As measured, Pd ((111) face, for CO) is found to have a heat of adsorption of 1.5 eV.

As measured, Au ((110) face, for CO) is found to have a heat of adsorption of 0.55 eV.

As measured, Si ((100) face, desorption energy, (2x1) surface, coverage below 0.07 ML, above 450 °C, for In) is found to have a heat of adsorption of 2.8 eV.

As measured, Fe (binding energy per N atom, relative to free atom, for N) is found to have a heat of adsorption of 6.1 eV.